Laboratory data

According to lab measurements, RbF (square of refractive index) has an electronic permittivity of 2.
In the laboratory, InSb (I, 300 K) shows an electronic permittivity of 15.7.
According to lab measurements, Al0.15Ga0.85N (film, strained on GaN, along c) has an electronic permittivity of 4.95.
According to lab measurements, In2O3 (film, undoped, sprayed film) has an electronic permittivity of 4.201.